Experiments find that VAl6 has a density of 3.195 g/cm³.
Experiments find that Fe2.4Ti0.6O4 (titanomagnetite) has a density of 4.939 g/cm³.
Experiment gives Fe2O3 (hematite, 298 K) a density of 5.275 g/cm³.
Experiments find that Ca3Fe2(SiO4)3 (andradite (cubic garnet)) has a density of 3.859 g/cm³.